As measured, Co (Fm-3m, fcc (A1)) is found to have a linear thermal expansion coefficient of 14 10⁻⁶/K.